Measured properties

## Mg2Ge (298 K)
Lab-measured results
formation enthalpy: -26 kcal/mol

## CaTl (Pm-3m, CsCl type, 298 K)
Lab-measured results
formation enthalpy: -39 kcal/mol

## NH4Cl (solid, 298 K)
Lab-measured results
formation enthalpy: -76.3 kcal/mol

## TcO2 (298 K)
Lab-measured results
formation enthalpy: -103.5 kcal/mol

## Sr(NO3)2 (298 K)
Lab-measured results
formation enthalpy: -233.8 kcal/mol

## CaCl2 (orthorhombic, deformed rutile, 298 K)
Lab-measured results
formation enthalpy: -190 kcal/mol

## Fe0.877S (monoclinic pyrrhotite, 298 K)
Lab-measured results
formation enthalpy: -25.2 kcal/mol

## InCl (298 K)
Lab-measured results
formation enthalpy: -44.5 kcal/mol

## Rb2Si4O9 (298 K)
Lab-measured results
formation enthalpy: -1030 kcal/mol

## Fe3O4 (spinel, 298 K)
Lab-measured results
formation enthalpy: -267 kcal/mol

## MgMoO4 (298 K)
Lab-measured results
formation enthalpy: -335.5 kcal/mol

## W2C (298 K)
Lab-measured results
formation enthalpy: -7.09 kcal/mol